Reported measurements

In the laboratory, Al2S3 (P63mc, hexagonal, 298.15 K) shows a formation enthalpy of -724 kJ/mol.